Measured properties

As measured, Ag2O (P-3m1, anti-CdI2 type, high-temperature/high-pressure form) is found to have a unit cell of a = 3.072 Å, c = 4.941 Å.